compound, source, density [g/cm³]
"Sr3GaSb3 (monoclinic, from X-ray cell)", experimental, 4.92
RuP, experimental, 8.194
"Pm2O3 (Ia-3, C-form (cubic))", experimental, 6.85
KNa2Al3Si9O24 (sanidine), experimental, 2.6